As measured, TiN (ceramic, 88% dense, nitrogen-deficient, 623.2 K) is found to have a thermal conductivity of 0.262 W/(cm K).
As measured, Sn (along c, 298.2 K) is found to have a thermal conductivity of 0.516 W/(cm K).
ZrO2 (film) was studied experimentally, and its thermal conductivity equals 0.01 W/(cm K).
As measured, WC (specimen found cracked after test, 1659.3 K) is found to have a thermal conductivity of 0.484 W/(cm K).
As measured, SiC (β, 300 K) is found to have a thermal conductivity of 4 W/(cm K).
As measured, Na (Im-3m, bcc (A2), 273 K) is found to have a thermal conductivity of 1.38 W/(cm K).
As measured, Ni (1400 K) is found to have a thermal conductivity of 0.804 W/(cm K).
As measured, Cu (Fm-3m, fcc, 295 K) is found to have a thermal conductivity of 4.2 W/(cm K).
As measured, Sn (I41/amd, β (white tin), along c, 273.2 K) is found to have a thermal conductivity of 0.527 W/(cm K).
As measured, CaF2 (at 273 or 293 K) is found to have a thermal conductivity of 0.1 W/(cm K).
UN (approximate value, temperature only roughly 1000 K, 1000 K) was studied experimentally, and its thermal conductivity equals 0.23 W/(cm K).
Fe3C (cementite, 298.2 K) was studied experimentally, and its thermal conductivity equals 0.0711 W/(cm K).
As measured, Li0.05Ni0.95O (p-type thermoelectric material, 1373 K) is found to have a thermal conductivity of 0.035 W/(cm K).
As measured, Cr (purity at least 99.9%, 100 K) is found to have a thermal conductivity of 1.58 W/(cm K).
As measured, Al2O3 (sapphire, maximum of kappa versus temperature, 30 to 40 K) is found to have a thermal conductivity of 60 W/(cm K).
As measured, Cu (298 K) is found to have a thermal conductivity of 3.96 W/(cm K).